Reported measurements

| formula | core-level binding energy [eV], measured |
|---|---|
| Cu3BiS3 (wittichenite, 2s, before surface cleaning, for S) | 225.71 |
| Fe2(SO4)3 (S 2p, referenced to C 1s = 285.0 eV, for S) | 169.7 |
| SiC (Si 2p, substrate under epitaxial graphene after Au deposition, for Si) | 101.75 |
| Sn (4p3/2, for Sn) | 83.6 |
| Sn (3d, for Sn) | 492.9 |
| S (S8, S 2p, referenced to C 1s = 285.0 eV, for S) | 164.2 |
| KBrO3 (powder, 2p3/2, relative to vacuum, charging-corrected with C 1s = 290.0 eV, for K) | 297.3 |
| Mo ((100) face, 3d5/2, surface-atom component of clean surface, not bulk, for Mo) | 227.5 |
| Pt (4f7/2, for Pt) | 70.7 |
| Zr2CoH2 (2p3/2, relative to Fermi level, for Co) | 778.8 |
| CuFeO2 (delafossite, 2p3/2, for Cu) | 932.4 |
| Cd (3d, for Cd) | 411.55 |
| SiN1.11 (amorphous, film, Si 2p peak maximum, hydrogenated film, referenced to Ar 2p3/2 set at 242 eV, for Si) | 101.4 |
| Ni(OH)2 (O 1s, average of database entries, for O) | 531.3 |
| CeO2 (3d5/2, treated in H2 at 450 C, referenced to Al 2p = 74.7 eV, for Ce) | 881.5 |
| Bi2MoO6 (powder, Mo 3d5/2, for Mo) | 232.4 |
| NaAlSi3O8 (P-1, albite, 1s, natural mineral, for Na) | 1071.8 |
| SnO (3d5/2, C 1s read at 286.3 eV, for Sn) | 487.4 |
| K4Fe(CN)6 (Fe 2p3/2, for Fe) | 708.7 |
| Sc (M1, for Sc) | 54 |
| CuS (2p3/2, lower-energy of two Cu components, for Cu) | 932.2 |
| Fe2O3 (film, Fe 2p3/2, surface oxide component on D6 steel, C 1s at 284.8 eV, for Fe) | 710.2 |
| Ti2O3 (film, Ti 2p3/2, Ti3+ component fitted in mixed-oxide micro-arc oxidation coating, for Ti) | 457.3 |
| Mo (3d5/2, for Mo) | 227.4 |